Reported measurements

KMg3AlSi3O10(OH)2 (phlogopite, Al/Si disordered, 298.15 K) | measured | standard entropy 334.6 J/(mol K)
CuO (298 K) | measured | standard entropy 44 J/(mol K)
BiF3 (298 K) | measured | standard entropy 123 J/(mol K)
CuCl2(H2O)2 (298.15 K) | measured | standard entropy 195.7 J/(mol K)
KI (Fm-3m, B1, 298 K) | measured | standard entropy 106.34 J/(mol K)
Li2O (298.15 K) | measured | standard entropy 37.61 J/(mol K)
P (white, cubic, 298 K) | measured | standard entropy 41.09 J/(mol K)
SiO2 (alpha, 298 K) | measured | standard entropy 41.8 J/(mol K)
BaSO4 (baryte, 298 K) | measured | standard entropy 132.2 J/(mol K)
KBr (298.15 K) | measured | standard entropy 95.86 J/(mol K)
FeCl2 (298 K) | measured | standard entropy 120.2 J/(mol K)
SnS (herzenbergite, 298 K) | measured | standard entropy 77 J/(mol K)